In the laboratory, W (293 to 373 K) shows a heat capacity of 25 J/(mol K).